composition & method & cohesive energy [kcal/mol] \\
\hline
CsBr (experimental atomization energy per formula unit) & experiment & 139.7 \\
Pt (298 K) & experiment & 127 \\
B (enthalpy of atomisation at 298 K, 298 K) & experiment & 136.5 \\
Mo (heat of sublimation at 25 C, 298 K) & experiment & 156 \\
Cd (298 K) & experiment & 27 \\
Al2O3 (R-3c, corundum) & experiment & 731 \\
Rb (enthalpy of atomisation at 298 K, 298 K) & experiment & 19.5 \\
BaS (experimental atomization energy per formula unit) & experiment & 217.6 \\
Ta (atomization enthalpy at 298 K, 298 K) & experiment & 186.9 \\
CdO (six-coordinate structure) & experiment & 148 \\
Pd (heat of atomisation) & experiment & 91 \\
Tc (enthalpy of atomization at 300 K, 300 K) & experiment & 152 \\